Reported measurements

Measurements on TlClO4 (298 K) yield a density of 4.8 g/cm³.